H3BO3 (298.15 K) was studied experimentally, and its standard entropy equals 89 J/(mol K).

TiBr4 (Pa-3, D1_1, 298 K) was studied experimentally, and its standard entropy equals 241 J/(mol K).